What is the band gap of indium sesquitelluride (In2Te3)? It is approximately 1.0 eV.

CuTeBr has a band gap of approximately 1.4 eV.

Bismuth telluride (Bi2Te3) possesses a band gap of 0.15 eV.

How wide is the band gap in Hg0.8Cd0.2Te? It's 0.17 eV.